Tl₂CdGeSe₄ (E_g = 1.71 eV) is a semiconductor.

Tl is a metallic conductor, and has no forbidden gap.